Measured properties

When Mg2Sn (Fm-3m, β, fcc) is measured, the unit cell is a = 6.8 Å. Researchers measured Cu2ZnGeS4 (orthorhombic) and found that its unit cell is c = 6.185 Å.